Laboratory data

compound, source, density [g/cm³]
Al(OH)3 (288 to 298 K), experimental, 2.4
"Na (P63/mmc, hcp, 5 K)", experimental, 1
Al2SiO5 (andalusite), experimental, 3.2
"Ce (Fm-3m, fcc (α), 77 K)", experimental, 8.2
Bi2Te3 (tellurobismuthite), experimental, 7.6
"CoAsS (cobaltite, given as specific gravity)", experimental, 6.3
"PbMoO4 (wulfenite, 298 K)", experimental, 6.9
Mg (initial density of shock-wave samples), experimental, 1.7
"CoSb2 (P21/c, arsenopyrite, 298 K)", experimental, 8.4
"SiO2 (amorphous, fused silica, 298 K)", experimental, 2.2
"Eu2SnS4 (orthorhombic, calculated from X-ray cell)", experimental, 5
"K (Im-3m, bcc, 200 K)", experimental, 0.87
Ca7(PO4)2(SiO4)2 (nagelschmidtite), experimental, 3.1
Na2SO4 (293 K), experimental, 2.7
"ThO2 (Fm-3m, fluorite)", experimental, 10
MgSiO3 (given as specific gravity), experimental, 3.2